Measurements on K7Th6F31 (congruent) yield a melting point of 905 °C.